Reported measurements

When K2Au2GeS4 (monoclinic, from X-ray cell, 200 K) is measured, the density is 4.831 g/cm³.